composition & method & Debye temperature [K] \\
\hline
Ar (solid, low-temperature limit, from T^3 heat capacity, calorimetric) & experiment & 92 \\
As & experiment & 291 \\
Ag (fitted near half the Debye temperature, calorimetric) & experiment & 220 \\
Hg (solid, non-cubic crystal, approximate average value, calorimetric) & experiment & 95 \\
Pu0.98Ga0.02 (Fm-3m, δ, diffraction) & experiment & 121 \\
Nb0.8B2 (P6/mmm, polycrystal, AlB2 type, arc-melted, not annealed, calorimetric) & experiment & 810 \\
C (graphite) & experiment & 413 \\
Fe2O3 & experiment & 660 \\
CsOs2O6 (Fd-3m, β-pyrochlore) & experiment & 232 \\
Mn (mostly from very low temperature heat capacity, calorimetric) & experiment & 410 \\
Ta (Debye fit to heat capacity where Cv is about half the Dulong-Petit value, calorimetric) & experiment & 225 \\
TiH1.90 (fct, calorimetric) & experiment & 252 \\